[lab-measured] ZnS (hexagonal, 300 K): thermal conductivity = 27 W/(m K)
[lab-measured] Al2O3 (ceramic, sintered, 77 K): thermal conductivity = 150 W/(m K)
[lab-measured] W (nominal value of certified reference material, 293 K): thermal conductivity = 172 W/(m K)
[lab-measured] B4C: thermal conductivity = 39 W/(m K)
[lab-measured] Si3N4 (ceramic, hot pressed, 298 K): thermal conductivity = 29 W/(m K)
[lab-measured] Mo (1100 K): thermal conductivity = 106.7 W/(m K)
[lab-measured] TaBe12 (polycrystal, 1700 K): thermal conductivity = 38.6 W/(m K)
[lab-measured] K8In8Sn38 (Pm-3n, clathrate-I, 298 K): thermal conductivity = 1.3 W/(m K)
[lab-measured] Mn (nominally 99% pure, 100 K): thermal conductivity = 5.81 W/(m K)
[lab-measured] Ni (99.9% pure, 673 K): thermal conductivity = 58.9 W/(m K)
[lab-measured] Mo (99.84% pure, 293 K): thermal conductivity = 138 W/(m K)
[lab-measured] MgO (highest-purity specimen, 600 K): thermal conductivity = 21 W/(m K)
[lab-measured] C (monolayer, graphene, suspended single layer, in the basal plane, 325 K): thermal conductivity = 1800 W/(m K)
[lab-measured] Pt (298 K): thermal conductivity = 69.45 W/(m K)
[lab-measured] AlN (ceramic, sintered substrate, Al-vacancy defect concentration about 1e-7): thermal conductivity = 210 W/(m K)
[lab-measured] Si3N4 (ceramic, β, hot-pressed without additives, porosity below 2%, 1000 K): thermal conductivity = 21 W/(m K)
[lab-measured] H2O (ice, 213 K): thermal conductivity = 2.92 W/(m K)
[lab-measured] C (diamond, type IIb, 273 K): thermal conductivity = 1510 W/(m K)
[lab-measured] MgO (298 K): thermal conductivity = 37.7 W/(m K)
[lab-measured] In0.914Pb0.086 (approximate, composition converted from wt%, 194 K): thermal conductivity = 41 W/(m K)
[lab-measured] SiC (ceramic, commercial sintered ceramic): thermal conductivity = 126 W/(m K)
[lab-measured] Ca3Al2Si3O12 (grossularite, 298 K): thermal conductivity = 5.46 W/(m K)
[lab-measured] C (graphite, annealed pyrolytic graphite, along c): thermal conductivity = 8 W/(m K)
[lab-measured] Ti (approximate value, 900 K): thermal conductivity = 18 W/(m K)
[lab-measured] Zn3As2 (300 K): thermal conductivity = 2.2 W/(m K)
[lab-measured] ZrSiO4 (I41/amd, zircon, single value quoted for the whole temperature range, 363 to 1773 K): thermal conductivity = 3.46 W/(m K)
[lab-measured] KF (cubic, 300 K): thermal conductivity = 8.3 W/(m K)
[lab-measured] Pb (473 K): thermal conductivity = 32.9 W/(m K)
[lab-measured] Al (293 K): thermal conductivity = 242 W/(m K)
[lab-measured] Ga2Te3 (F-43m, sphalerite, approximate): thermal conductivity = 1.4 W/(m K)
[lab-measured] PbO (polycrystal, 422 K): thermal conductivity = 1.7 W/(m K)
[lab-measured] K2Cr2O7 (parallel to main crystal axis, 83 K): thermal conductivity = 1.7 W/(m K)